Values from experiment

formula & method & resistivity [μΩ cm] \\
\hline
Mg (P63/mmc, hcp, given as conductivity, 293 K) & experiment & 4.35 \\